Reported measurements

Nd2Zr2O7 by measurement -> density 6.3 g/cm³
HgO (red, orthorhombic, 298 K) by measurement -> density 11 g/cm³
Tl4Hg3Sb2As8S20 (Cmce, vrbaite, calculated from unit cell) by measurement -> density 5.3 g/cm³
ThV2O7 (Pnnm, β) by measurement -> density 5.2 g/cm³
Mg2MnCl6(H2O)12 (specific gravity) by measurement -> density 1.8 g/cm³
EuCrO3 (perovskite, from unit-cell volume) by measurement -> density 7.6 g/cm³
CaMnSiO4 (glaucochroite) by measurement -> density 3.4 g/cm³
NaNO2 (printed as relative density) by measurement -> density 2.2 g/cm³
Al2O3 (specific gravity) by measurement -> density 4 g/cm³
Al(OH)3 (gibbsite, 298 K) by measurement -> density 2.4 g/cm³
Ag (at STP) by measurement -> density 10 g/cm³
NiSb (P63/mmc, breithauptite, calculated from X-ray cell) by measurement -> density 8.6 g/cm³
CsI (Tl-doped, 298 K) by measurement -> density 4.5 g/cm³
WAl5 by measurement -> density 5.7 g/cm³
NaSbSe2 (Fm-3m, β, NaCl type, high-temperature modification) by measurement -> density 4.7 g/cm³
Si3N4 (α, trigonal) by measurement -> density 3.2 g/cm³
Ga2O3 (R-3c, α) by measurement -> density 6.4 g/cm³
ZnO (zincite) by measurement -> density 5.7 g/cm³
ZrO2 (monoclinic) by measurement -> density 5.7 g/cm³
NiSO4(H2O)6 (retgersite, 298 K) by measurement -> density 2.1 g/cm³
Cu0.9541Zn0.0459 (298 K) by measurement -> density 8.9 g/cm³
Al2SiO5 (P-1, kyanite, specific gravity relative to water) by measurement -> density 3.6 g/cm³
CsFe(SO4)2(H2O)12 (alum, 298 K) by measurement -> density 2.1 g/cm³
ZnAs2 (orthorhombic) by measurement -> density 5.1 g/cm³
Ag0.82Ce3SiS7 (hexagonal, calculated from X-ray cell) by measurement -> density 4.8 g/cm³
H4Fe(CN)6 (298 K) by measurement -> density 1.5 g/cm³
CaMn4Si5O15 (rhodonite) by measurement -> density 3.7 g/cm³
CuBiS2 (Pnma, emplectite, calculated from cell) by measurement -> density 6.4 g/cm³
HgI2 (tetragonal, 300 K) by measurement -> density 6.4 g/cm³
GeS (Pnma, orthorhombic, B16 type) by measurement -> density 4.2 g/cm³
GeI4 (299 K) by measurement -> density 4.3 g/cm³
BaCo0.5Mo0.5O3 (perovskite, from unit-cell volume) by measurement -> density 6.6 g/cm³